[experimental] SnO2 (atomisation enthalpy at 298 K, 298 K): cohesive energy = 1380 kJ/mol
[experimental] Li (Im-3m, bcc): cohesive energy = 159 kJ/mol
[experimental] C (graphite, atomization enthalpy at 298 K, 298 K): cohesive energy = 718 kJ/mol
[experimental] Nb (bcc, enthalpy of formation of the gas, 298 K): cohesive energy = 726 kJ/mol
[experimental] Co (heat of atomization at 298 K, 298 K): cohesive energy = 425 kJ/mol
[experimental] Sb (standard enthalpy of atomisation): cohesive energy = 254 kJ/mol
[experimental] Ba (atomization enthalpy at 0 K, 0 K): cohesive energy = 183 kJ/mol
[experimental] Th (heat of atomisation): cohesive energy = 598 kJ/mol
[experimental] Ni (Fm-3m, fcc): cohesive energy = 428 kJ/mol
[experimental] BiCl3 (enthalpy of atomisation at 298.15 K, 298 K): cohesive energy = 951 kJ/mol
[experimental] Be (heat of atomization): cohesive energy = 324 kJ/mol
[experimental] W (Im-3m, bcc, standard enthalpy of atomization, 298 K): cohesive energy = 850 kJ/mol
[experimental] Ru (atomisation enthalpy at 298.15 K, 298.15 K): cohesive energy = 643 kJ/mol
[experimental] Ti (enthalpy of formation of monatomic gas at 298 K, 298 K): cohesive energy = 469 kJ/mol
[experimental] P4O10 (enthalpy of atomisation at 298 K, 298 K): cohesive energy = 6730 kJ/mol
[experimental] Na (atomisation enthalpy at 298 K from standard-state element, 298 K): cohesive energy = 108 kJ/mol
[experimental] Tb (hexagonal, heat of sublimation, 298 K): cohesive energy = 395 kJ/mol
[experimental] Mn (enthalpy of atomization at 298.15 K, 298.15 K): cohesive energy = 281 kJ/mol
[experimental] Si (enthalpy of atomisation): cohesive energy = 456 kJ/mol
[experimental] Mn (enthalpy of atomization at 25 C, 298 K): cohesive energy = 284 kJ/mol
[experimental] Cd (P63/mmc, hcp, standard enthalpy of atomisation): cohesive energy = 112 kJ/mol
[experimental] La (enthalpy of atomisation, 298 K): cohesive energy = 435 kJ/mol
[experimental] Eu (bcc, heat of sublimation, 298 K): cohesive energy = 176 kJ/mol
[experimental] Y (standard enthalpy of atomisation): cohesive energy = 431 kJ/mol